Experimental results

B4C (theoretical (full) density) | measured | density 2.52 g/cm³
MgCO3 (given as specific gravity) | measured | density 3.04 g/cm³
MnAl2O4 (Fd-3m, galaxite, spinel, 298 K) | measured | density 4.078 g/cm³
Ni (0 K) | measured | density 8.968 g/cm³
KMg3AlSi3O10(OH)2 (phlogopite) | measured | density 2.75 g/cm³
CuFe2O4 (spinel, slow-cooled) | measured | density 5.35 g/cm³
MnO (manganosite, periclase group) | measured | density 5.365 g/cm³
Ag1.55Cu0.45S (jalpaite, III, tetragonal, X-ray density, 298 K) | measured | density 6.8455 g/cm³
SiO2 (amorphous, film, LPCVD from SiH4+O2 at 450 C, contains H) | measured | density 2.1 g/cm³
PbSO4 | measured | density 6.23 g/cm³
Al2Si2O7 (metakaolinite, 298 K) | measured | density 2.6 g/cm³
ZnCl2 (Pna21, δ, calculated from lattice parameters) | measured | density 2.98 g/cm³
Hg16Ni4.08Mg1.92(CO3)12(OH)12(H3O)8(H2O)3 (P63, szymanskiite) | measured | density 4.86 g/cm³
Am2O3 (α, hexagonal) | measured | density 11.77 g/cm³
Na3AlSiTe4 (directly measured density) | measured | density 3.93 g/cm³
Li (P63/mmc, hcp, 78 K) | measured | density 0.544 g/cm³